Ge0.8Si0.2
Band gap: 0.86 eV

Ge10Lu5Rh4
Band gap: 0 eV